Laboratory data

C (Fd-3m, diamond, Type I, gem quality, 5% error, 275 K) was studied experimentally, and its thermal conductivity equals 6.1 W/(cm K).
As measured, TiC (sample density 4.77 g/cm3, 709.2 K) is found to have a thermal conductivity of 0.331 W/(cm K).
As measured, S (amorphous, recommended value, high purity, 200 K) is found to have a thermal conductivity of 0.00185 W/(cm K).
GaN (freestanding, 200 um thick, 298 K) was studied experimentally, and its thermal conductivity equals 2.3 W/(cm K).
As measured, CdGeP2 (polycrystal, n-type, stoichiometric, 298.2 K) is found to have a thermal conductivity of 0.11 W/(cm K).
Cr (purity at least 99.9%, 1 K) was studied experimentally, and its thermal conductivity equals 0.401 W/(cm K).
As measured, SiC is found to have a thermal conductivity of 4.4 W/(cm K).
As measured, MnO (Verneuil-grown, unannealed, 200 K) is found to have a thermal conductivity of 0.1 W/(cm K).
Fe3O4 (magnetite, 317.1 K) was studied experimentally, and its thermal conductivity equals 0.0444 W/(cm K).
Al2O3 (R-3c, ruby, doped with 0.05% Cr, 300 K) was studied experimentally, and its thermal conductivity equals 0.42 W/(cm K).
HgSe (110 K) was studied experimentally, and its thermal conductivity equals 0.055 W/(cm K).
As measured, Al2O3 (specimen density and purity not shown, 423.2 K) is found to have a thermal conductivity of 0.209 W/(cm K).
AlAs (300 K) was studied experimentally, and its thermal conductivity equals 0.8 W/(cm K).
Al (highly purified specimen, 100 K) was studied experimentally, and its thermal conductivity equals 3.02 W/(cm K).
As measured, Mo (bcc) is found to have a thermal conductivity of 1.35 W/(cm K).
As measured, InP (F-43m, zincblende, n-type, 2e16 cm-3 at 77 K, macrocrystalline, 300 K) is found to have a thermal conductivity of 0.7 W/(cm K).
Y3Fe5O12 (specimen cross-section 1.26 mm2, along [210], 1.93 K) was studied experimentally, and its thermal conductivity equals 0.0105 W/(cm K).
As measured, GaN (P63mc, wurtzite) is found to have a thermal conductivity of 2.1 W/(cm K).
As measured, Mo (2473 K) is found to have a thermal conductivity of 0.923 W/(cm K).
KNO3 (polycrystal, 421.2 K) was studied experimentally, and its thermal conductivity equals 0.008 W/(cm K).
As measured, Pb (chemical lead, typical value, 298 K) is found to have a thermal conductivity of 0.35 W/(cm K).
As measured, Pb (high-purity specimen, 200 K) is found to have a thermal conductivity of 0.367 W/(cm K).
As measured, TiO2 (polycrystal, 99.5% pure, 98% dense, 1400 K) is found to have a thermal conductivity of 0.0321 W/(cm K).
As measured, Y3Al5O12 (Ia-3d, garnet) is found to have a thermal conductivity of 0.12 W/(cm K).